Experimental results

Task: give the experimental result for Si2OF3Cl3.
Answer: melting point -100 °C

Task: give the experimental result for Th2N3 (P-3m1, La2O3 type).
Answer: melting point 1750 °C